Measured properties

Researchers measured Bi2Sr2Ca3Cu4O12 (film, Bi-2234) and found that its unit cell is c = 43.54 Å.
Researchers measured In2S3 (Fd-3m, spinel) and found that its unit cell is a = 10.728 Å.
When ReAl4 (triclinic) is measured, the unit cell is a = 9.13 Å, b = 13.8 Å, c = 5.16 Å.
When ThZn4 (body-centred tetragonal) is measured, the unit cell is a = 4.273 Å, c = 10.395 Å.
When HgPtF6 (R-3, powder, LiSbF6 type) is measured, the unit cell is a = 5.13 Å, c = 14.81 Å.
When BaCdGeS4 (orthorhombic) is measured, the unit cell is a = 21.285 Å, b = 21.691 Å, c = 12.786 Å.
When Ti0.43Cr0.57B2 (ceramic, composition by EDX, 298 K) is measured, the unit cell is a = 2.998 Å, c = 3.132 Å.
When In2Te3 (300 K) is measured, the unit cell is a = 6.15 Å.
Researchers measured YbFe2O4 (R-3m, YbFe2O4 type) and found that its unit cell is a = 3.455 Å.
When LiNb3O8 (monoclinic) is measured, the unit cell is a = 15.262 Å, b = 5.033 Å, c = 7.457 Å.
When ScPO4 (I41/amd, tetragonal) is measured, the unit cell is a = 6.578 Å, c = 5.796 Å.
When FeSe (P63/mmc, NiAs type, composition may deviate from nominal) is measured, the unit cell is a = 3.61 Å, c = 5.87 Å.
Researchers measured Cs2LiGaF6 (R-3m, 12L elpasolite, Cs2NaCrF6 type, metastable high-pressure form) and found that its unit cell is a = 6.203 Å, c = 29.26 Å.
Researchers measured CrSb (P63/mmc, NiAs type, 298 K) and found that its unit cell is a = 4.115 Å, c = 5.493 Å.
When Np (γ, bcc, 873 K) is measured, the unit cell is a = 3.518 Å.
When PdF2 (P42/mnm, rutile) is measured, the unit cell is a = 4.93 Å, c = 3.38 Å.